Values from experiment

compound, source, linear thermal expansion coefficient [10⁻⁶/K]
Al (273 to 373 K), measured, 23.86
"Al2O3 (ceramic, 99.5% Al2O3, dense, 473 to 673 K)", measured, 7.8
"C (Fd-3m, diamond, 293 K)", measured, 0.87
CsBr, measured, 46
"Pu (α, 200 K)", measured, 41
"Be (in the basal plane, 100 K)", measured, 1.48
B4Si, measured, 6
"ZrW2O8 (powder, combustion synthesized, 323 to 973 K)", measured, -5.08
InP (200 K), measured, 3.38
Mo, measured, 5.39
Al (800 K), measured, 33.5
Cu (473 K), measured, 18.16